- Rh (film, at 546 nm, evaporated mirror coating): extinction coefficient (measured) 4.63
- Al (at 650 nm, 298 K): extinction coefficient (measured) 7.79
- Pb (at 589 nm, solid, yellow light): extinction coefficient (measured) 3.48
- Pt (at 589 nm, 300 K): extinction coefficient (measured) 3.92
- Si (at 193 nm): extinction coefficient (measured) 2.78
- Al (at 1500 nm, 298 K): extinction coefficient (measured) 15.4
- TiO2 (P42/mnm, at 266 nm, rutile, bulk, along c, 298 K): extinction coefficient (measured) 2.9
- W (at 484 nm, 298 K): extinction coefficient (measured) 2.72
- PbS (at 1200 nm): extinction coefficient (measured) 0.458
- InAs (at 3875 nm): extinction coefficient (measured) 0.000123
- Au (at 633 nm): extinction coefficient (measured) 3.21
- VO2 (film, at 1540 nm, metallic state, above the transition near 61 C): extinction coefficient (measured) 3.04